composition & method & Poisson's ratio \\
\hline
SiO2 (amorphous, fused silica) & experiment & 0.17 \\